Reported measurements

composition, source, activation energy of diffusion [kJ/mol]
"Fe (Fm-3m, γ, interstitial mechanism, for N)", measured, 145
Ta (for O), measured, 111.79
MgAl2O4 (for Cr), measured, 337
"Sb (for Sb, in the basal plane, 773 to 903 K)", measured, 149.9
"Cu0.883Al0.117 (polycrystal, for Cu, 1073 to 1313 K)", measured, 197.6
"Na0.04Ca0.96Al1.96Si2.04O8 (plagioclase, for O)", measured, 162
"Co0.698Ni0.302 (for Ni, 1321 to 1519 K)", measured, 271.3
"Cu0.747Zn0.253 (for Zn, 1043 to 1193 K)", measured, 136
"U (γ, for Cr)", measured, 91
"Th (polycrystal, β, for W, 1683 to 1818 K)", measured, 160
"Se (amorphous, self-diffusion, from Arrhenius fit to four measured points, for Se, 308 to 329 K)", measured, 248
"CdSe (for P, 1070 to 1270 K)", measured, 203
"Fe (Im-3m, bcc, paramagnetic alpha-ferrite value, magnetic-order term separated, for Fe, 766 to 1148 K)", measured, 250.6
"CuFeS2 (chalcopyrite, natural mineral, for Fe)", measured, 26.8
"Fe0.92Zn0.08 (interdiffusion, for Zn, 1068 to 1169 K)", measured, 232.9
Cu (for Cu), measured, 200.3